Reported measurements

| compound | Curie temperature [K], measured |
|---|---|
| Tb (hexagonal, transition from antiferromagnetic phase on cooling) | 216 |
| UAl6Fe6 (I4/mmm, powder, ThMn12 type, magnetic ordering temperature) | 355 |
| MnCr2O4 (spinel) | 43 |
| SmFe(CN)6(H2O)4 (orthorhombic) | 3.5 |
| EuS (bulk) | 16.6 |
| Fe3B (tetragonal) | 786 |
| DyCoFe3B | 660 |
| ZrMn2Zn20 (approximate; excess Mn in crystal inferred) | 20 |
| Pr0.7Ca0.3MnO3 (Pnma, orthorhombic perovskite) | 115 |
| Dy0.1Er0.9Al2 (listed as T_C or temperature of peak magnetocaloric effect) | 17.7 |
| Cu2MnAl | 600 |
| La0.65Eu0.05Ba0.3MnO3 (polycrystal) | 297 |
| Fe0.765Si0.235 | 860 |
| DyFe10Cr2 (I4/mmm, ThMn12 type) | 495 |
| EuO (Fm-3m, NaCl type) | 73 |
| Ni52.2Mn34.3In13.5 (Pm-3m, polycrystal, austenite, B2, as-quenched melt-spun ribbon, austenite phase) | 285 |